Table 6. Band gap of some solids
Material	Eg (eV)
Pb2V2Se2O11	2.39
Pb4Pt	0